[experimental] U (at STP): density = 18800 kg/m³
[experimental] Er (hcp): density = 9000 kg/m³
[experimental] W (β-W): density = 18900 kg/m³
[experimental] H2O (ice, 273 K): density = 913 kg/m³
[experimental] Ho (100 K): density = 8815 kg/m³
[experimental] Sn (β (white tin, tetragonal)): density = 7290 kg/m³
[experimental] P (P4 (molecular), 298 K): density = 1820 kg/m³
[experimental] Mg1.8Fe0.2SiO4 (Fd-3m, ringwoodite, hydrous, about 1 wt% H2O, 298 K): density = 3651 kg/m³
[experimental] Sn (I41/amd, β (bct), 293 K): density = 7282 kg/m³
[experimental] ZrSi2 (Cmcm, C49, ZrSi2 type): density = 4880 kg/m³
[experimental] PbFe12O19 (P63/mmc, magnetoplumbite, theoretical density from X-ray cell, 298 K): density = 5700 kg/m³
[experimental] HfC: density = 12670 kg/m³
[experimental] C (Fd-3m, diamond, type IIa, 300 K): density = 3500 kg/m³
[experimental] SiC (polycrystal, CVD, typical value, process dependent): density = 3200 kg/m³
[experimental] Bi2Sr2Ca2Cu3O10 (Bi2223): density = 6500 kg/m³
[experimental] Re (polycrystal, 2000 K): density = 20250 kg/m³
[experimental] Ni (293 K): density = 9000 kg/m³
[experimental] C (graphite): density = 2267 kg/m³
[experimental] TiO2 (P42/mnm, rutile, 300 K): density = 4260 kg/m³
[experimental] W (continuous fibre): density = 19293 kg/m³
[experimental] U3O8 (pitchblende, 298 K): density = 8300 kg/m³
[experimental] LiAlSi2O6 (spodumene): density = 3107 kg/m³
[experimental] Mg (150 K): density = 1760 kg/m³
[experimental] ZnS (hexagonal, 298 K): density = 3980 kg/m³
[experimental] U (α, 500 K): density = 18860 kg/m³
[experimental] (ZrO2)0.919(Y2O3)0.081 (cubic): density = 6011 kg/m³
[experimental] Ir (100 K): density = 22580 kg/m³
[experimental] C0.39H0.61 (amorphous, film, a-C:H, rf anode PECVD): density = 1020 kg/m³
[experimental] Zr0.91Ce0.09O2 (P21/c, ceramic, monoclinic, X-ray density, 298 K): density = 5880 kg/m³
[experimental] GaP (F-43m, sphalerite): density = 4131 kg/m³
[experimental] Al2SiO5 (andalusite): density = 3201 kg/m³
[experimental] C (Fd-3m, diamond, 293 K): density = 3513 kg/m³